Laboratory data

[measured] C (Fd-3m, (110) face, diamond, Type II, along [1-10]): Knoop hardness = 92 GPa